Reported measurements

composition	linear thermal expansion coefficient (experimental) [10⁻⁶/K]
La0.8Pb0.2FeO3 (in air, oxygen-deficient (O3-delta), 1073 to 1273 K)	10
Si (700 K)	4
Al (polycrystal, 300 K)	24
Al2O3 (ceramic, 373 K)	5.5
SiC (ceramic, 97% dense, 293 to 1673 K)	4.9
Pu (polycrystal, δ' (body-centered tetragonal), high purity, polycrystal average from measured axial coefficients)	-66
CaCrSn(PO4)3 (R-3c, powder, NZP type, along c, 298 to 1073 K)	9.7
CaMoO4 (I41/a, powder, scheelite, along a, 298 to 1273 K)	14
ThO2 (273 to 1500 K)	9.6
KNbO3 (orthorhombic, mean linear, averaged over directions, 293 to 473 K)	5
Al6Si2O13 (ceramic, mullite, melt-solidified, 17-18% porosity, 293 to 1123 K)	4.4
Ti (polycrystal, commercially pure, ASTM grade 4, 293 to 368 K)	8.6
HoB12	3.6
Ho (P63/mmc, hcp, along a, 297 K)	7
Hg (solid, along c)	47
SiO2 (quartz, in the basal plane, 293 K)	12